formula, source, magnetic order
"Ni2MnAl (B2/L2_1, incommensurate cone spiral, 4.2 K)", measured, antiferromagnetic